Thorium monophosphide has a band gap of 0 eV. It is a metal. The band gap in cadmium telluride amounts to 1.48 eV.